Experiments find that RbF (squared refractive index extrapolated from visible to infinite wavelength) has an electronic permittivity of 1.93.
Experiments find that Pb0.25Sn0.75Te (6.5e+20 carriers per cm³, p-type, 77 K) has an electronic permittivity of 37.8.
Experiment gives KBr (from squared refractive index) an electronic permittivity of 2.46.
Experiments find that InSb (used at 9-11 um) has an electronic permittivity of 15.7.
Experiment gives SrS (Fm-3m, rock-salt) an electronic permittivity of 4.4.
Experiment gives CuInSe2 an electronic permittivity of 8.1.
Experiments find that Sb2Se3 (Sb2S3 type, in the basal plane, 300 K) has an electronic permittivity of 13.7.
Experiments find that BaO (298 K) has an electronic permittivity of 4.